| composition | refractive index, experimental |
|---|---|
| AgBr (wavelength not stated; infrared window material) | 2.2 |
| (NaSiAlO4)2(H2O) (at 589 nm, orthorhombic, middle principal value) | 1.506 |
| Zn (at 589 nm) | 1.93 |
| CaSi2La2O8 (at 589 nm, in the basal plane) | 1.88 |
| MgPt(CN)4(H2O)7 (at 589 nm, along c, 298 K) | 1.91 |
| Pr2(SO4)3(H2O)8 (at 589 nm, monoclinic, greatest principal value) | 1.561 |
| ZrO2 (film, at 550 nm, coating material, approximate wavelength (visible)) | 2.1 |
| TiO2 (P42/mnm, at 480 nm, rutile, along c) | 3.08 |
| Na2SO4 (at 589 nm, greatest principal value) | 1.484 |
| Co(NH3)6Cl3 | 1.701 |
| NaAlSi2O6(H2O) (at 589 nm, analcite, natural, slightly K-bearing) | 1.487 |
| Sr1.51Ba0.26Ca0.19Na0.09K0.04Al4.12Fe0.02Si11.89O32(H2O)10.07 (P21/m, at 589 nm, brewsterite, middle principal value) | 1.51 |
| Na8K2(SO4)5 (at 589 nm, in the basal plane) | 1.485 |
| CaAl2(Al2Si2O10)(OH)2 (C2/c, at 589 nm, margarite, greatest principal value) | 1.648 |
| Zn3(AsO3)2 (Pbam, at 589 nm, reinerite, least principal value) | 1.74 |
| Be3Al2Si6O18 (at 589 nm, beryl, natural red variety (bixbite), in the basal plane) | 1.576 |